Experimental results

| formula | static permittivity, experimental |
|---|---|
| BaTa2O6 (film) | 22 |
| Sr5Nb4O15 (ceramic, at microwave frequencies) | 40 |
| BaTi4O9 (at microwave frequencies) | 37 |
| BaTiO3 (tetragonal, in the basal plane) | 2000 |
| Ga0.1Al0.9PO4 (free (constant stress), at 1 kHz, derived from rotated cuts, along c) | 5.8 |
| Tb2O3 (gate dielectric) | 12 |
| LiNbO3 (clamped, Curie temperature 1165 C, along c) | 28 |
| ZnSe | 8.8 |